Reported measurements

compound	refractive index (experimental)
Ca3Fe4(OH)6(H2O)3(AsO4)4 (C2/c, at 589 nm, arseniosiderite, middle principal value)	1.9
LiF (film, at 2000 nm)	1.4
TiO2 (P42/mnm, at 589 nm, rutile, greatest principal value, 293 K)	2.9
Al2O3 (at 546 nm, sapphire, in the basal plane)	1.8
MgSiO3 (Pbca, enstatite, least principal value)	1.7
Mg3B7O13Cl (at 589 nm, boracite, orthorhombic (below 265 C), least principal value)	1.7
CsI (film, infrared)	1.7
SiO2 (amorphous, at 4000 nm, fused quartz)	1.4
CaTiO3 (at 589 nm, orthorhombic perovskite, least principal value)	2.3
SiO2 (amorphous, at 3370 nm, fused silica, 744 K)	1.4
C (at 1000 nm, graphite, in the basal plane, 298 K)	3.2
K2Cu(SO4)2(H2O)6 (at 589 nm, greatest principal value, 298 K)	1.5
SrMoO4 (I41/a, scheelite)	1.9
MnS (at 589 nm, hexagonal, average over directions)	2.5
CdSe (at 10000 nm, hexagonal, in the basal plane, 298 K)	2.4
KAl3Si3O10(OH)2 (at 589 nm, muscovite, greatest principal value)	1.6
GaP (F-43m, zincblende, visible range)	3.2
MgAl2O4 (at 589 nm, spinel, usual value for natural gem spinel)	1.7
Al2(SO4)3(H2O)18 (at 589 nm, alunogen, middle principal value)	1.5
CaB2Si2O8 (at 589 nm, danburite, single listed index)	1.6
SiC (at 410 nm, 298 K)	2.8
Pt (film, at 999 nm)	3.4
Ca2BeSi2O7 (at 589 nm, middle principal value)	1.7
HfO2 (film, at 500 nm)	2